Reported measurements

- MnWO4 (at 460 nm, least principal value): refractive index (experimental) 2.268
- Ca2Al2V(SiO4)3(OH) (at 589 nm, mukhinite, least principal value): refractive index (experimental) 1.723
- Cr3Si (film, at 619.9 nm, polycrystalline film): refractive index (experimental) 1.375
- SrF2 (at 589 nm, cation coordination 9, mean if anisotropic): refractive index (experimental) 1.482
- SiO2 (at 589 nm, quartz, prasiolite (heat-treated green quartz), along c): refractive index (experimental) 1.553
- CaAl2Si7O18(H2O)7 (C2/m, at 589 nm, stilbite, greatest principal value): refractive index (experimental) 1.5
- BaTiO3 (at 546 nm, tetragonal perovskite, along c): refractive index (experimental) 2.37
- Li2SiO3 (greatest principal value): refractive index (experimental) 1.604
- Cu(OH)IO3 (at 589 nm, salesite, greatest principal value): refractive index (experimental) 2.075
- BeAl2O4 (at 589 nm, chrysoberyl, single listed index): refractive index (experimental) 1.75
- CaMgSiO4 (at 589 nm, monticellite, middle principal value): refractive index (experimental) 1.66
- PbFe3(AsO4)(SO4)(OH)6 (R-3m, at 589 nm, beudantite, in the basal plane): refractive index (experimental) 1.957
- Tl2Mn(SO4)2(H2O)6 (at 656.3 nm, middle principal value): refractive index (experimental) 1.596
- Ca3Mg(SiO4)2 (at 589 nm, merwinite, greatest principal value): refractive index (experimental) 1.728
- NH4ClO4 (at 486 nm, orthorhombic, middle principal value): refractive index (experimental) 1.4881
- S (at 589 nm, sulfur (biaxial mineral), least principal value): refractive index (experimental) 1.958